Values from experiment

Q: What standard entropy has been measured for PbO (298 K)?
A: 67.5 J/(mol K).

Task: give the experimental result for ZnSO4(H2O)6 (298 K).
Answer: standard entropy 363.6 J/(mol K)

Task: give the experimental result for MnWO4 (monoclinic, 298 K).
Answer: standard entropy 140.6 J/(mol K)

Task: give the experimental result for MnAs (kaneite, 298.15 K).
Answer: standard entropy 60 J/(mol K)

Task: give the experimental result for NiI2 (298 K).
Answer: standard entropy 138.7 J/(mol K)

Q: What standard entropy has been measured for Fe3Al2Si3O12 (almandine, 298 K)?
A: 342 J/(mol K).

Q: What standard entropy has been measured for PbI2 (hexagonal, 298 K)?
A: 174.9 J/(mol K).

Q: What standard entropy has been measured for SnSb2Te4 (298 K)?
A: 361.6 J/(mol K).

Q: What standard entropy has been measured for CoCr2O4 (298 K)?
A: 126.8 J/(mol K).

Task: give the experimental result for Al2TiO5 (298 K).
Answer: standard entropy 109.62 J/(mol K)

Q: What standard entropy has been measured for HgI2 (298 K)?
A: 181.2 J/(mol K).

Q: What standard entropy has been measured for NbC (298 K)?
A: 35.5 J/(mol K).

Q: What standard entropy has been measured for ZrI4?
A: 268.19 J/(mol K).

Q: What standard entropy has been measured for CdS (298 K)?
A: 71.1 J/(mol K).

Task: give the experimental result for Ga (298 K).
Answer: standard entropy 41.02 J/(mol K)

Task: give the experimental result for K2B8O13.
Answer: standard entropy 293 J/(mol K)

Q: What standard entropy has been measured for Er (298.15 K)?
A: 73.38 J/(mol K).

Q: What standard entropy has been measured for Fe0.95O (298 K)?
A: 58.82 J/(mol K).

Q: What standard entropy has been measured for Na2SO4(H2O)10 (P21/c, 298 K)?
A: 585.6 J/(mol K).

Task: give the experimental result for TlCl (Pm-3m, CsCl type (B2), 298 K).
Answer: standard entropy 111.2 J/(mol K)

Task: give the experimental result for MgCr2O4 (spinel, normal spinel, includes magnetic entropy, 298 K).
Answer: standard entropy 118.3 J/(mol K)

Q: What standard entropy has been measured for K3Fe(CN)6 (298 K)?
A: 420 J/(mol K).

Task: give the experimental result for HgO (yellow, orthorhombic, 298 K).
Answer: standard entropy 69.87 J/(mol K)

Q: What standard entropy has been measured for TiF4 (amorphous)?
A: 134 J/(mol K).